[measured] U0.927Gd0.073O1.964 (ceramic, UO2 with 5 wt% Gd2O3, 298 to 1173 K): linear thermal expansion coefficient = 10.67 10⁻⁶/K
[measured] NaAlSi2O6 (jadeite, along b, 297 to 1073 K): linear thermal expansion coefficient = 10 10⁻⁶/K
[measured] SnO2 (average over axes, 300 K): linear thermal expansion coefficient = 3.4 10⁻⁶/K
[measured] Ru (along c, 293 K): linear thermal expansion coefficient = 8.6 10⁻⁶/K
[measured] ZrV2O7 (Pa-3, ceramic, cubic, mean, above transition, 429 to 750 K): linear thermal expansion coefficient = -4.61 10⁻⁶/K
[measured] SiC (1673 K): linear thermal expansion coefficient = 6.2 10⁻⁶/K
[measured] MgF2 (polycrystal, hot-pressed, 200 K): linear thermal expansion coefficient = 7.13 10⁻⁶/K
[measured] SrTiO3 (cubic): linear thermal expansion coefficient = 8.6 10⁻⁶/K
[measured] Fe0.9018Al0.0982 (5 wt% Al, well-annealed, provisional value, 600 K): linear thermal expansion coefficient = 12.3 10⁻⁶/K
[measured] CaCO3 (aragonite, from polynomial fit to data, along a, 273 K): linear thermal expansion coefficient = 9.87 10⁻⁶/K
[measured] Al6Si2O13 (ceramic, mullite, mullite porcelain refractory, 293 to 1703 K): linear thermal expansion coefficient = 5.3 10⁻⁶/K
[measured] TiB2: linear thermal expansion coefficient = 6.2 10⁻⁶/K
[measured] FeS2 (Pa-3, pyrite, 97.95 to 118.25 K): linear thermal expansion coefficient = 2.95 10⁻⁶/K
[measured] Si3N4 (ceramic, sintered): linear thermal expansion coefficient = 3.29 10⁻⁶/K
[measured] Ce0.30Co2.57Fe1.43Sb11.98 (skutterudite, p-type, up to 450 C): linear thermal expansion coefficient = 11.5 10⁻⁶/K
[measured] Cu (approximate value): linear thermal expansion coefficient = 17.5 10⁻⁶/K
[measured] Al6Si2O13 (ceramic, mullite, average): linear thermal expansion coefficient = 4 10⁻⁶/K
[measured] Pt (mean, mostly over 0-100 C): linear thermal expansion coefficient = 8.94 10⁻⁶/K
[measured] La2NiO4 (Ruddlesden-Popper, oxygen-excess, 298 to 1223 K): linear thermal expansion coefficient = 13 10⁻⁶/K
[measured] Y2O3 (1000 K): linear thermal expansion coefficient = 8.49 10⁻⁶/K
[measured] NiAl2O4 (Fd-3m, spinel): linear thermal expansion coefficient = 8.4 10⁻⁶/K
[measured] CuAu (disordered, fcc, 800 K): linear thermal expansion coefficient = 19.4 10⁻⁶/K
[measured] Dy (along c, 600 K): linear thermal expansion coefficient = 19.6 10⁻⁶/K
[measured] AlSb (298 K): linear thermal expansion coefficient = 4.7 10⁻⁶/K